Measured properties

Pb(Mg0.3333Nb0.6667)0.7Ti0.3O3 (poled along plate thickness, (100) plate, along [100]) by measurement -> static permittivity 5800
LiNbO3 (trigonal (3m), unclamped, along c) by measurement -> static permittivity 30
Ta2O5 (film, anodic oxide, 298 K) by measurement -> static permittivity 25
CsI by measurement -> static permittivity 6.6
Ba3MgTa2O9 (ceramic, perovskite, at 7 GHz) by measurement -> static permittivity 25
MgO (at 100 Hz to 10 kHz, 298 K) by measurement -> static permittivity 9.7
Bi1.5ZnNb1.5O7 (ceramic, cubic pyrochlore, at 3.5 GHz) by measurement -> static permittivity 150
NH4H2PO4 (at 100 kHz, along c, 298 K) by measurement -> static permittivity 15
SiC (hexagonal) by measurement -> static permittivity 9.7